Values from experiment

SrSO4 (celestine, at about 100 MHz, along a) by measurement -> static permittivity 7.9
SrBi4Ti4O15 (amorphous, film, at 1 kHz, spin-coated, annealed at 500 C) by measurement -> static permittivity 178
Ti2O3 (in the basal plane) by measurement -> static permittivity 46
Hf0.45Zr0.55O2 (film, approximate, mixed phases near morphotropic phase boundary, ALD film with tuned oxygen vacancies) by measurement -> static permittivity 67